Experimental results

According to lab measurements, CoSi (P213, B20) has a unit cell of a = 4.45 Å.
In the laboratory, Na2U2O7 (R-3m) shows a unit cell of a = 3.91 Å, c = 17.86 Å.
According to lab measurements, NiWO4 (powder, wolframite) has a unit cell of a = 4.6 Å, b = 5.66 Å, c = 4.91 Å.
According to lab measurements, NiAs2 (pararammelsbergite, orthorhombic) has a unit cell of a = 5.75 Å, b = 5.82 Å, c = 11.43 Å.
In the laboratory, Ca4CuMn2O9 (modulated BaNiO3-related, modulated structure with two c-axis subcell repeats) shows a unit cell of a = 9.2 Å.
In the laboratory, CdCe2Se4 (I-43d, Th3P4 type) shows a unit cell of a = 8.93 Å.
According to lab measurements, Pb3O2(SO4) (α) has a unit cell of a = 7.17 Å, b = 5.77 Å, c = 8.04 Å.
In the laboratory, CoAl2O4 (Fd-3m, spinel, 8% Co on B site) shows a unit cell of a = 8.11 Å.
According to lab measurements, Mo (cubic) has a unit cell of a = 3.15 Å.
According to lab measurements, Ce1.25Bi3.78S8 has a unit cell of a = 16.55 Å, b = 4.05 Å, c = 21.52 Å.
According to lab measurements, Na4Zr2(SiO4)3 (R-3c, rhombohedral) has a unit cell of a = 9.19 Å, c = 22.18 Å.
According to lab measurements, Ba8Rh2.4Si43.6 (Pm-3n, type-I clathrate, 298 K) has a unit cell of a = 10.36 Å.
According to lab measurements, NdRh1.2Sn4.1 (phase I, primitive cubic) has a unit cell of a = 9.68 Å.
According to lab measurements, Ge (high-density tetragonal, obtained at above 120 kbar) has a unit cell of a = 5.93 Å, c = 6.98 Å.
According to lab measurements, Co2ZnO4 (Fd-3m, spinel structure) has a unit cell of a = 8.11 Å.
According to lab measurements, PtSb2 (cubic) has a unit cell of a = 6.44 Å.
In the laboratory, NiI2 (R-3m, CdCl2 type) shows a unit cell of c = 19.83 Å.
According to lab measurements, Ca12Al14O33 (I-43d, mayenite) has a unit cell of a = 12.02 Å.
According to lab measurements, Cs2PdF6 (Fm-3m, cubic) has a unit cell of a = 9 Å.
In the laboratory, Ba(N3)2(H2O)1.5 shows a unit cell of a = 7.58 Å, b = 5.22 Å, c = 14.56 Å.
In the laboratory, Mo2B5 (hexagonal axes) shows a unit cell of a = 3.01 Å, c = 20.93 Å.
In the laboratory, EuBaSrCu3O6.9 (tetragonal, oxygen content approximate) shows a unit cell of c = 11.58 Å.
In the laboratory, Ti2Bi (Ti2Bi type) shows a unit cell of a = 4.05 Å, c = 14.5 Å.
In the laboratory, AlLi3N2 (Ia-3) shows a unit cell of a = 9.48 Å.
According to lab measurements, Fe2Nb (P63/mmc, MgZn2 type) has a unit cell of a = 4.84 Å, c = 7.88 Å.
According to lab measurements, Si3N4 (β) has a unit cell of a = 7.61 Å, c = 2.91 Å.
According to lab measurements, K2MgF4 (I4/mmm, K2NiF4 type) has a unit cell of a = 4 Å.
In the laboratory, Al4Si4O10(OH)8 (kaolinite 1Tc) shows a unit cell of a = 5.15 Å, b = 8.92 Å, c = 7.38 Å.
According to lab measurements, Mg (hexagonal) has a unit cell of a = 3.21 Å.
According to lab measurements, Pb(Ni0.33Ta0.67)O3 (perovskite) has a unit cell of a = 4.01 Å.
In the laboratory, Nb0.9494H0.0506 (α-bcc, cooled from 800 C) shows a unit cell of a = 3.31 Å.
According to lab measurements, Bi3.25La0.75Ti3O12 (film, annealed at 700 C on Pt(111)) has a unit cell of a = 5.46 Å, b = 5.4 Å, c = 32.74 Å.